Reported measurements

As measured, Ag (300 K) is found to have a Seebeck coefficient of 1.5 μV/K.

YbB12 (polycrystal, 6.3e+21 carriers per cm³, sintered, 14 to 20% porosity, 300 K) was studied experimentally, and its Seebeck coefficient equals -3.9 μV/K.

CoAs3 (polycrystal, 5.7e+17 carriers per cm³, skutterudite, p-type, hot-pressed, 99.6% dense, 298 K) was studied experimentally, and its Seebeck coefficient equals 26 μV/K.

VO0.85 (Fm-3m, NaCl type) was studied experimentally, and its Seebeck coefficient equals -10.9 μV/K.

CdSb (polycrystal, 2.9e+17 carriers per cm³, p-type, 0.01% Ag doped, carrier density at 90 K, 298 K) was studied experimentally, and its Seebeck coefficient equals 395 μV/K.

As measured, Ge0.88Mn0.1Sb0.02Te (1.5e+21 carriers per cm³, p-type, nominal composition, 298 K) is found to have a Seebeck coefficient of 68.59 μV/K.

CuCo2S4 (Fd-3m, spinel, 298 K) was studied experimentally, and its Seebeck coefficient equals 13 μV/K.

Hf (1000 K) was studied experimentally, and its Seebeck coefficient equals -0.5 μV/K.

Rb (248 K) was studied experimentally, and its Seebeck coefficient equals -9.2 μV/K.

ScB2 (approximate, weakly temperature dependent up to 773 K) was studied experimentally, and its Seebeck coefficient equals -7 μV/K.

Cu (473 K) was studied experimentally, and its Seebeck coefficient equals 2.77 μV/K.

Ni3Al (300 K) was studied experimentally, and its Seebeck coefficient equals 5.4 μV/K.

W (Im-3m, bcc) was studied experimentally, and its Seebeck coefficient equals 1.5 μV/K.

UBe13 (just below 1 K, at superconducting onset) was studied experimentally, and its Seebeck coefficient equals -25 μV/K.

MoSe2 (P63/mmc, 2H, n-type, carrier density 0.35 to 1.6e17 per cm3, in the basal plane) was studied experimentally, and its Seebeck coefficient equals -900 μV/K.

Ti6O (1400 K) was studied experimentally, and its Seebeck coefficient equals -5.5 μV/K.

As measured, Ag6.5Sb6.5Ge37Te50 (1.3e+21 carriers per cm³, rhombohedral, p-type, carrier density at 300 K, 300 K) is found to have a Seebeck coefficient of 82 μV/K.

As measured, Y (1500 K) is found to have a Seebeck coefficient of 6.6 μV/K.

W (older Pb reference scale, 1600 K) was studied experimentally, and its Seebeck coefficient equals 18.97 μV/K.

As measured, Co (273 K) is found to have a Seebeck coefficient of -26.7 μV/K.

As measured, VN0.85 is found to have a Seebeck coefficient of 0.5 μV/K.

Al (300 K) was studied experimentally, and its Seebeck coefficient equals -1.5 μV/K.

As measured, Ge0.86Mn0.1Sb0.04Te (9.4e+20 carriers per cm³, p-type, nominal composition, 298 K) is found to have a Seebeck coefficient of 84.79 μV/K.

As measured, Pt (293 K) is found to have a Seebeck coefficient of -5.13 μV/K.